Band gap
- CeAu₂Si₂: 0 eV
- magnesium silicide: 0.78 eV